By experiment, one obtains for Ba2NaNb5O15 (tungsten bronze, along c) a refractive index of 2.221. By experiment, one obtains for FeCO3 (at 589 nm, trigonal, along c) a refractive index of 1.63.